With a band gap of 2.3 eV, SbI₃ is a semiconductor.

The band gap in GaAs0.25Sb0.75 amounts to 0.68 eV.